Measured properties

Measurements on Ba3Zn0.6Co0.4Nb2O9 (ceramic, at 2 GHz) yield a static permittivity of 35.5.
Measurements on Ca5Nb2TiO12 (Pnma, ceramic, orthorhombic complex perovskite, at microwave frequency) yield a static permittivity of 48.
By experiment, one obtains for PbNb2O6 (ceramic, poled ceramic, along polar axis, constant stress, along c) a static permittivity of 225.
Measurements on Ca0.66La0.34Ti0.66Ga0.34O3 (ceramic, microwave frequency) yield a static permittivity of 48.